composition & method & density [g/cm³] \\
\hline
HgSb4S8 (C2/c, livingstonite, X-ray density) & experiment & 4.89 \\
SnO2 (P42/mnm, cassiterite, from specific gravity of mineral) & experiment & 7 \\